In the laboratory, Tl2CO3 (monoclinic, 298 K) shows a formation enthalpy of -699 kJ/mol. According to lab measurements, MnO2 (β, 298.15 K) has a formation enthalpy of -520 kJ/mol. According to lab measurements, YC2 (reduced to 298 K from high-temperature data using heat capacities, 298 K) has a formation enthalpy of -116.3 kJ/mol. According to lab measurements, NbI5 (298 K) has a formation enthalpy of -268.6 kJ/mol.